Reported measurements

composition, source, unit cell
Fe2PO5, experimental, "a = 7.378 Å, b = 6.445 Å, c = 7.471 Å"